Reported measurements

## CaMg(CO3)2 (dolomite)
Experimental results
static permittivity: 6.8

## Ta2O5 (gate dielectric)
Experimental results
static permittivity: 22

## ZnO (along a)
Experimental results
static permittivity: 9.26

## BaTiO3 (tetragonal, [111]-poled multidomain, 7 um domains, constant stress, along [111], 298 K)
Experimental results
static permittivity: 2762

## AsCl3 (at 375 MHz, 223 K)
Experimental results
static permittivity: 3.6

## Al2O3 (ceramic, at 1 MHz, 99.9% alumina, translucent, 3.99 g/cm3)
Experimental results
static permittivity: 10.1

## Ba2La2TiNb2O12 (ceramic, at microwave frequency)
Experimental results
static permittivity: 42.7

## PbTiO3 (tetragonal perovskite, constant stress, along c, 298 K)
Experimental results
static permittivity: 126

## Sr0.5Ba0.5Nb2O6 (approximate)
Experimental results
static permittivity: 500

## CdS (hexagonal, 6mm, along c)
Experimental results
static permittivity: 10.33

## Ba2YbTaO6 (ceramic, microwave frequency)
Experimental results
static permittivity: 32

## SiC
Experimental results
static permittivity: 10.8

## MgTiO3 (R-3, ceramic, ilmenite, microwave frequency)
Experimental results
static permittivity: 17

## ZrTiO4 (ceramic, ordered (low-temperature form), at 8.7 GHz, 94% dense, slow cooled, cation-ordered)
Experimental results
static permittivity: 38.3

## CaTiO3 (ceramic, microwave frequency, approximate)
Experimental results
static permittivity: 170

## AlN (ceramic, >99.6% purity)
Experimental results
static permittivity: 8.9

## Sr(Nd0.5Nb0.5)O3 (ceramic, microwave frequency)
Experimental results
static permittivity: 37

## Al2SiO4F2 (topaz, natural mineral)
Experimental results
static permittivity: 6.09

## Ba0.85Ca0.15Zr0.1Ti0.9O3 (ceramic)
Experimental results
static permittivity: 4500

## Al2O3 (ceramic, 99.9% alumina, 1 kHz to 10 GHz, 298 K)
Experimental results
static permittivity: 10.1

## SrTiO3 (film)
Experimental results
static permittivity: 50

## LiBr (Fm-3m, NaCl structure, 350 K)
Experimental results
static permittivity: 13.54

## Ba0.95La0.05Zn0.35Nb0.65O3 (ceramic, microwave frequency)
Experimental results
static permittivity: 42.4

## KB5O8(H2O)4 (orthorhombic, eps22, clamped, along b)
Experimental results
static permittivity: 4.6

## PbTiO3 (film, at 10 kHz, sputtered film, 298 K)
Experimental results
static permittivity: 370

## BaZn2Ti4O11 (ceramic, at microwave frequency, sintered at 1200 C)
Experimental results
static permittivity: 30

## Bi12GeO20 (I23)
Experimental results
static permittivity: 40

## Y3Ga5O12 (ceramic, at microwave frequency)
Experimental results
static permittivity: 11.56

## As2S3 (P21/c)
Experimental results
static permittivity: 9.7

## Pb(In0.205Mg0.0567Nb0.3183Ti0.42)O3
Experimental results
static permittivity: 487

## LiTaO3 (clamped (constant strain), along c)
Experimental results
static permittivity: 42.8

## BaTiO3 (tetragonal 4mm, along c)
Experimental results
static permittivity: 168